Laboratory data

| compound | unit cell, lab-measured |
|---|---|
| Cr2AlC (211 MAX phase) | a = 2.86 Å, c = 12.8 Å |
| LiFePO4 (olivine) | b = 6.01 Å |
| Be0.7Zn0.3O (P63mc, film, wurtzite) | c = 4.71 Å |
| Dy2(SO3)3(H2O)3 (triclinic) | a = 9.509 Å, b = 8.772 Å, c = 6.571 Å |
| ZrSiSe (tetragonal) | a = 3.623 Å |
| CuInSe2 (I-42d, chalcopyrite) | a = 5.781 Å, c = 11.61 Å |
| Gd (P63/mmc, hcp) | a = 3.62 Å, c = 5.74 Å |
| Zr (P63/mmc, hcp, 298 K) | a = 3.24 Å, c = 5.15 Å |